Table 6. Bandgap of some solids
Material	$E_g$ (eV)
Nb₅Ge₃	0
TaGe1.5Si0.5	0
zirconium monogermanide	0
GeZr₃	0